Values from experiment

| formula | core-level binding energy [eV], experimental |
|---|---|
| CuO (3p3/2, C1s at 285.0 eV, for Cu) | 76.2 |
| K2Pt(CN)4Br0.30(H2O)3.2 (3d5/2, for Br, 153 K) | 67.93 |
| Si3N4 (amorphous, film, 2p, for Si) | 101.8 |
| Fe (3p3/2, relative to Fermi level, for Fe) | 52.7 |
| Cu (3p, 1/2 and 3/2 unresolved, for Cu) | 75 |
| NiO (1s, C 1s = 284.6 eV reference, for O) | 530 |
| CaO (film, 2p3/2, for Ca) | 346.1 |
| U (4p3/2, for U) | 1042 |
| Cs11O3Rb7 (4p1/2, for Cs) | 171.9 |
| V2O3 (O 1s, average of database entries, for O) | 530.4 |
| Ge (3d5/2, relative to Fermi level, for Ge) | 29 |
| CoO (1s, referenced to C 1s at 285.0 eV, for O) | 530.4 |
| Ga2O3 (film, β, 3p, for Ga) | 106.1 |
| GaAs (3d5/2, for As) | 41.2 |
| Na2SnO3 (Sn 3d5/2, for Sn) | 486.7 |
| TiO2 (I41/amd, film, anatase, 2p3/2, as deposited, for Ti) | 458.2 |